PbTe (Fm-3m, NaCl type) | experimental | band gap 0.27 eV
Bi2S3 (orthorhombic, direct, 300 K) | experimental | band gap 1.52 eV